composition	unit cell (experimental)
Cs (Im-3m, bcc, 293 K)	a = 6.141 Å
LaCo4B4 (P42/n, 298 K)	a = 7.151 Å, c = 3.811 Å
Au2Bi (Fd-3m, maldonite, C15 type)	a = 7.97 Å
Ca5Si5.5O17H2(H2O)8 (1.4-nm tobermorite, pseudocell)	c = 27.97 Å
BaCO3 (orthorhombic)	a = 8.835 Å
Bi2MoO6 (γ, koechlinite)	c = 5.485 Å
La2O2S (Ce2O2S type)	a = 4.052 Å, c = 6.941 Å
NiFe2O4 (Fd-3m, spinel)	a = 8.353 Å